Values from experiment

- FeF2 (for Fe, 4.2 K): quadrupole splitting (experimental) 2.9 mm/s
- (Pd0.5Ag0.5)0.99Fe0.01 (for Fe, 298 K): quadrupole splitting (experimental) 0.24 mm/s